Laboratory data

Measurements on Fe0.502Co0.476V0.022 yield a saturation magnetostriction of 70 10⁻⁶.

Measurements on Fe80P10Si10 (amorphous, melt-quenched ribbon, 298 K) yield a saturation magnetostriction of 27.9 10⁻⁶.

By experiment, one obtains for Mn0.40Fe2.60O4 (along [100], 173 K) a saturation magnetostriction of -4 10⁻⁶.

By experiment, one obtains for Ni3Fe (along [111], 298 K) a saturation magnetostriction of 5 10⁻⁶.

Measurements on Ni94.4Co0.5Mo5.0 (polycrystal, 90 K) yield a saturation magnetostriction of -12 10⁻⁶.

Measurements on MgFe2O4 (ceramic) yield a saturation magnetostriction of -5 10⁻⁶.

Measurements on Tm3Fe5O12 (Ia-3d, garnet, along [111], 78 K) yield a saturation magnetostriction of -31.2 10⁻⁶.

By experiment, one obtains for Ni65Pd16Fe19 (polycrystal, 290 K) a saturation magnetostriction of 0 10⁻⁶.

By experiment, one obtains for Fe3O4 (Fd-3m, spinel, along [100], 124 K) a saturation magnetostriction of -23 10⁻⁶.

Measurements on Ni85.6Co0.5Fe10.0Cr3.9 (polycrystal, 290 K) yield a saturation magnetostriction of -4.9 10⁻⁶.

By experiment, one obtains for Fe81Al19 (Im-3m, polycrystal, A2 (bcc), as-cast, 298 K) a saturation magnetostriction of 26 10⁻⁶.

By experiment, one obtains for Fe69Cr10Si10B11 (amorphous, melt-quenched ribbon, 298 K) a saturation magnetostriction of 6.7 10⁻⁶.

Measurements on CoFe2O4 yield a saturation magnetostriction of -200 10⁻⁶.

Measurements on Mn0.84Fe2.14O4 (along [111], 298 K) yield a saturation magnetostriction of 5.3 10⁻⁶.

By experiment, one obtains for Fe58Co7Ni7Zr8B20 (amorphous) a saturation magnetostriction of 16 10⁻⁶.

By experiment, one obtains for CoFe2O4 (ceramic, pressed at 127 MPa, annealed at 1350 C for 24 h) a saturation magnetostriction of -200 10⁻⁶.

By experiment, one obtains for FeCo (bcc, along [100], 298 K) a saturation magnetostriction of 140 10⁻⁶.

Measurements on TbAl2 (Fd-3m, cubic Laves, along [111], 0 K) yield a saturation magnetostriction of -3000 10⁻⁶.

Measurements on Ni (along [111]) yield a saturation magnetostriction of -29 10⁻⁶.

By experiment, one obtains for Fe2.39Ti0.61O4 (titanomagnetite, spinel, along [111], 298 K) a saturation magnetostriction of 95.4 10⁻⁶.

Measurements on Fe3O4 (Fd-3m, spinel, along [100], 298 K) yield a saturation magnetostriction of -19 10⁻⁶.

By experiment, one obtains for Fe0.942Si0.058 (polycrystal, 3 wt% Si, 25 um ribbon) a saturation magnetostriction of 3 10⁻⁶.

Measurements on Co0.499Ni0.501 (polycrystal) yield a saturation magnetostriction of 19 10⁻⁶.

By experiment, one obtains for Fe (polycrystal, isotropic average) a saturation magnetostriction of -7 10⁻⁶.